Values from experiment

formula	magnetic order (experimental)
Sr2YRu0.9Cu0.1O6 (ferromagnetic YRuO4 planes, alternating along c)	antiferromagnetic
Na2CoFeF7 (weberite type)	ferrimagnetic
Mn3Ge (P63/mmc, hexagonal DO19, triangular, weak net moment)	antiferromagnetic
BiFeO3 (rhombohedral, G-type with spiral modulation of 62-64 nm period)	antiferromagnetic
UPt3 (very small moment, coexists with superconductivity)	antiferromagnetic
Mn2Sb (Cu2Sb type)	ferrimagnetic
NiO (rock-salt, type II fcc order)	antiferromagnetic
Fe16N2 (α'', body-centred tetragonal)	ferromagnetic
ErFeO3 (orthorhombic perovskite, G-type order of Fe moments)	antiferromagnetic
UO2 (Fm-3m, fluorite, type I)	antiferromagnetic
Ir2MnGa (L21)	antiferromagnetic
GdCu4Ag (F-43m, polycrystal, AuBe5 type)	antiferromagnetic
Ca2FeReO6 (polycrystal, distorted monoclinic double perovskite)	ferrimagnetic
Mn0.26Zn0.74 (α', ordered Cu3Au type)	antiferromagnetic
U(Co0.75Ni0.25)2Ge2 (P4/nmm, CaBe2Ge2 type)	antiferromagnetic
Pr0.67Sr0.33Mn0.94Fe0.06O3 (Pnma, polycrystal, orthorhombic perovskite)	ferromagnetic
Na2Fe5Si8O22(OH)2 (crocidolite (riebeckite), amphibole, natural mineral)	antiferromagnetic
NdBa2Cu3O6 (rare-earth sublattice, for Nd)	antiferromagnetic
CoGeO3 (Pbca, orthopyroxene)	antiferromagnetic
Fe3O4 (magnetite, spinel structure, 298 K)	ferrimagnetic
Ce4Pt12Sn25 (cubic)	antiferromagnetic
Dy2Ba4Cu7O15 (powder, 2-D bilayer order of Dy moments)	antiferromagnetic
HoNi2B2C (powder, 2.2 K)	antiferromagnetic
NiF2 (P42/mnm, rutile, canted, weak ferromagnetic component)	antiferromagnetic